Values from experiment

Cr2O3 (crystalline product) by measurement -> formation enthalpy -267.8 kcal/mol
DyCl3 (γ, 298 K) by measurement -> formation enthalpy -234.8 kcal/mol
Tl2SiO3 (298 K) by measurement -> formation enthalpy -265 kcal/mol
InN (P63mc, wurtzite, 298 K) by measurement -> formation enthalpy -4.6 kcal/mol
AgCl (Fm-3m, NaCl type, 298 K) by measurement -> formation enthalpy -30.36 kcal/mol
Co(OH)2 (CdI2 type, 298 K) by measurement -> formation enthalpy -131.2 kcal/mol
ThC0.81 (298 K) by measurement -> formation enthalpy -23.5 kcal/mol
ZrO2 by measurement -> formation enthalpy -266 kcal/mol
Fe2TiO4 (Fd-3m, spinel, 298 K) by measurement -> formation enthalpy -356 kcal/mol
PbSO4 (298 K) by measurement -> formation enthalpy -216.2 kcal/mol
ZrO2 (α, monoclinic, 298.15 K) by measurement -> formation enthalpy -263.04 kcal/mol
Na3AsO4(H2O)12 (298 K) by measurement -> formation enthalpy -1213.9 kcal/mol
V3Si (Pm-3n, cubic, beta-W type, 298 K) by measurement -> formation enthalpy -36.9 kcal/mol
Ag2S (α, rhombic, 298 K) by measurement -> formation enthalpy -7.6 kcal/mol
NbOBr3 (298 K) by measurement -> formation enthalpy -178.6 kcal/mol
TiS2 (α, 298 K) by measurement -> formation enthalpy -97.3 kcal/mol